Experiments find that KCN has a melting point of 636 °C.
Experiment gives Rb2WCl7 a melting point of 726 °C.
Experiment gives Ca10(PO4)6(OH)2 (hydroxyapatite) a melting point of 1614 °C.
Experiments find that PbBi4Te7 (incongruent) has a melting point of 570 °C.
Experiments find that W5Si3 has a melting point of 2324 °C.
Experiment gives H2O (ice, fixed point defining the temperature scale) a melting point of 0 °C.
Experiment gives Os (uncertainty 100 C) a melting point of 3000 °C.
Experiments find that Li2W4O13 (incongruent) has a melting point of 800 °C.